Laboratory data

compound	volume thermal expansion coefficient (lab-measured) [10⁻⁶/K]
Dy (297 K)	29.8
B2O3 (amorphous, glassy state near Tg, 550 K)	50
Mg2Si2O6 (Pbcn, protoenstatite, mean above 1087 °C)	92.6
SiO2 (quartz, 273 to 373 K)	38.5
CoSi2 (300 K)	42
Na	220
Mg3Al2Si3O12 (garnet)	20
Y2O3	25.5
KBr (225 K)	108.9
Mg3Al2(SiO4)3 (garnet, 1073 K)	30
Y2Mo3O12 (powder)	-17.83
PbI2 (P-3m1, CdI2 type)	108
KCl	105
CaCO3 (Pnma, aragonite, 293 to 673 K)	62.2
MgSiO3 (clinoenstatite, 673 K)	29
Cu (800 K)	60